Laboratory data

compound	linear thermal expansion coefficient (lab-measured) [10⁻⁶/K]
Al (Fm-3m, fcc, 293 to 373 K)	24
SiC (fibre)	4.3
Mg(OH)2 (hexagonal, in the basal plane, 298 K)	11
Cu (mean up to 100 C)	17
Ni (84 K)	5.1
NbN (293 to 543 K)	10
MgO (periclase, 1273 K)	14
SiC (α, in the basal plane, 600 K)	4.2
Al2O3 (R-3c, α, along c, 293 to 1073 K)	8.6
PbI2 (hexagonal, along c, 298 K)	24
Ti (P63/mmc, α, mean from 293 K, 293 to 873 K)	10
Ti (1073 K)	9.9
HfC (face-centered cubic)	6.6
PbO2 (298 to 366 K)	7.9
Al2O3 (R-3c, ruby, doped with 1.6e19 cm-3 Cr3+, 300 K)	5.8
BN (cubic, 298 to 1173 K)	4.7
SiC (fibre, 373 K)	4.8
Cu9Al4 (γ)	18
ZrN (Fm-3m, B1 (NaCl))	7.2
Bi2O3 (δ, mean, 923 to 1098 K)	24
SiO2 (amorphous, fused silica, 373 K)	0.5
Pu (γ, along c, 483 to 583 K)	84
GaNi (provisional recommended values, 293 K)	16
Hf (P63/mmc, hcp)	5.9